Values from experiment

- ZrN (powder, cubic, combustion-synthesized powder): microindentation hardness (lab-measured) 1570 kgf/mm²
- Y2O3 (film, deposited at 210 °C, grain size 5 um, 298 K): microindentation hardness (lab-measured) 256 kgf/mm²
- Th7S12 (P63/m, Th7S12 type, 10 g load): microindentation hardness (lab-measured) 433 kgf/mm²
- Cr5Si3 (T1 tetragonal, 100 g load): microindentation hardness (lab-measured) 1280 kgf/mm²
- MoC (hexagonal): microindentation hardness (lab-measured) 1500 kgf/mm²
- Fe2B (film, tetragonal, boride diffusion layer grown on the metal): microindentation hardness (lab-measured) 1850 kgf/mm²
- HfSi2: microindentation hardness (lab-measured) 930 kgf/mm²
- CrSi (B20, 50 g load): microindentation hardness (lab-measured) 1000 kgf/mm²
- HfB2 (P6/mmm, C32, hexagonal, 50 g load): microindentation hardness (lab-measured) 2900 kgf/mm²
- NbC (face-centred cubic): microindentation hardness (lab-measured) 2400 kgf/mm²
- NiTeSe (P-3m1, kitkaite): microindentation hardness (lab-measured) 110 kgf/mm²
- TaC (Fm-3m, B1 (rock-salt), 50 g load): microindentation hardness (lab-measured) 1787 kgf/mm²
- W (film, deposited at 1000 °C, second entry at this temperature, 298 K): microindentation hardness (lab-measured) 300 kgf/mm²
- NbSi2: microindentation hardness (lab-measured) 1050 kgf/mm²
- Cr3C2: microindentation hardness (lab-measured) 2650 kgf/mm²
- Cr7C3 (P31c, hexagonal, 50 g load): microindentation hardness (lab-measured) 2200 kgf/mm²
- CoSi2 (773 K): microindentation hardness (lab-measured) 322 kgf/mm²
- ZnO: microindentation hardness (lab-measured) 184 kgf/mm²
- Cu2GeS3 (ZnS type): microindentation hardness (lab-measured) 607 kgf/mm²
- NbZn3 (polycrystal, phase grains in two-phase Nb-Zn alloy, 20-50 g load, 298 K): microindentation hardness (lab-measured) 307 kgf/mm²
- Cu4Fe5S8 (haycockite): microindentation hardness (lab-measured) 263 kgf/mm²
- ScC: microindentation hardness (lab-measured) 2720 kgf/mm²
- Cu60Zr40 (amorphous, centre of injection-cast rod): microindentation hardness (lab-measured) 375 kgf/mm²
- SrB6 (load 30 g): microindentation hardness (lab-measured) 2920 kgf/mm²